Measured properties

When Pb3Bi2S6 (xilingolite, average, 5 to 200 g load) is measured, the Vickers hardness is 103 kgf/mm².

Researchers measured RuS2 (Pa-3, laurite (pyrite type), 25 g load, natural mineral) and found that its Vickers hardness is 2870 kgf/mm².

Researchers measured Al2O3 (hexagonal, typical literature value) and found that its Vickers hardness is 2360 kgf/mm².

When TiO2 (film, thermally sprayed coating, 3.2% porosity, HV0.05) is measured, the Vickers hardness is 1100 kgf/mm².

Researchers measured Cu5FeS4 (bornite, approximate) and found that its Vickers hardness is 100 kgf/mm².

When FeB (film, layer on 0.07% C steel, electrolysis boriding at 950 C, microhardness) is measured, the Vickers hardness is 2100 kgf/mm².

Researchers measured Fe (typical value) and found that its Vickers hardness is 80 kgf/mm².

When Mo0.417W0.583 (77 K) is measured, the Vickers hardness is 550 kgf/mm².

When NaCl (polycrystal, artificial rock salt, 400 um grains, heavy indenting load) is measured, the Vickers hardness is 17 kgf/mm².

When FeAl3 (HV1, 1 kgf load) is measured, the Vickers hardness is 892 kgf/mm².

Researchers measured FeAs2 (lollingite, perpendicular to elongation) and found that its Vickers hardness is 486 kgf/mm².

When FeMnCrCoNi (polycrystal, fcc, as-cast, dendritic, microhardness, 298 K) is measured, the Vickers hardness is 158.7 kgf/mm².

When Pb (polycrystal, commercial purity) is measured, the Vickers hardness is 4 kgf/mm².

Researchers measured Os and found that its Vickers hardness is 350 kgf/mm².

Researchers measured SiO2 (quartz) and found that its Vickers hardness is 1100 kgf/mm².

Researchers measured SiC (ceramic, sintered, 5 kg load) and found that its Vickers hardness is 2281 kgf/mm².